Task: give the experimental result for Mg2CaF6 (at 589 nm, least principal value).
Answer: refractive index 1.4

Q: What refractive index has been measured for Au (at 580 nm)?
A: 0.41.

Task: give the experimental result for NH4H2PO4 (wavelength within 546-633 nm, in the basal plane).
Answer: refractive index 1.5

Task: give the experimental result for CdSe (at 1400 nm, in the basal plane).
Answer: refractive index 2.5

Task: give the experimental result for NaAlSi3O8 (at 589 nm, albite, single value for birefringent crystal).
Answer: refractive index 1.5

Task: give the experimental result for CdS (average index).
Answer: refractive index 2.5

Task: give the experimental result for MgAl2O4 (at 404.66 nm, spinel).
Answer: refractive index 1.7

Task: give the experimental result for Mg6Cr2(OH)16Cl2(H2O)4 (at 589 nm, woodallite, in the basal plane).
Answer: refractive index 1.6

Q: What refractive index has been measured for LiAlSi2O6 (C2/c, at 589 nm, spodumene, natural crystal, greatest principal value)?
A: 1.7.

Q: What refractive index has been measured for ZnSe (at 10000 nm)?
A: 2.4.

Q: What refractive index has been measured for Hg2Cl2 (at 535 nm, tetragonal, in the basal plane)?
A: 2.

Task: give the experimental result for Cu2(OH)3Cl (R-3m, at 589 nm, paratacamite, in the basal plane).
Answer: refractive index 1.8

Q: What refractive index has been measured for KF (Fm-3m, at 589 nm, carobbiite)?
A: 1.4.

Task: give the experimental result for NaCl (film, at 56000 nm).
Answer: refractive index 0.74

Task: give the experimental result for KNO3 (at 589 nm, saltpeter, least principal value).
Answer: refractive index 1.3

Task: give the experimental result for InAs (at 5000 nm).
Answer: refractive index 3.5